Values from experiment

## Sb (in the basal plane, 273 K)
Experimental results
Seebeck coefficient: 47 μV/K

## InP (polycrystal, 9e+17 carriers per cm³, n-type, 300 K)
Experimental results
Seebeck coefficient: -210 μV/K

## Mg (273 K)
Experimental results
Seebeck coefficient: -1.3 μV/K

## Cu (Fm-3m, fcc, 273 K)
Experimental results
Seebeck coefficient: 1.6 μV/K

## GeTe (7e+20 carriers per cm³, cubic, p-type, carrier density at 300 K, 720 K)
Experimental results
Seebeck coefficient: 135 μV/K